Values from experiment

## Al2TiO5 (tielite, pseudobrookite type)
Measured results
density: 3.7 g/cm³

## Sc (at STP)
Measured results
density: 3 g/cm³

## K6Pr4(SO4)9(H2O)8 (C2/c, monoclinic, 298 K)
Measured results
density: 3.1 g/cm³

## Co0.04Fe2.96O4 (inverse spinel)
Measured results
density: 5.2 g/cm³

## Ga2O3
Measured results
density: 5.9 g/cm³

## KAlSi3O8 (potassium feldspar)
Measured results
density: 2.6 g/cm³

## RbHg(SCN)3 (monoclinic, calculated from X-ray cell)
Measured results
density: 3.2 g/cm³

## Nd (P63/mmc, double hcp, 298 K)
Measured results
density: 7 g/cm³